Reported measurements

Ge (for Ga) by measurement -> defect level above the valence band 0.0104 eV
Si (H180 level, for Ti) by measurement -> defect level above the valence band 0.29 eV
Si (acceptor (0/-), DLTS activation energy, for CuH2 complex) by measurement -> defect level above the valence band 0.27 eV
ZnTe (acceptor, Cu on Zn site, for Cu) by measurement -> defect level above the valence band 0.15 eV